{"formula": "Si3N4 (ceramic, sintered, Y2O3 additive)", "source": "lab-measured", "Young's modulus [GPa]": 276}
{"formula": "Be2C (cubic, 293 K)", "source": "lab-measured", "Young's modulus [GPa]": 343}
{"formula": "Al2O3 (ceramic, 99.98% alumina, specific gravity 3.95)", "source": "lab-measured", "Young's modulus [GPa]": 386}
{"formula": "Mg (P63/mmc, hcp)", "source": "lab-measured", "Young's modulus [GPa]": 44}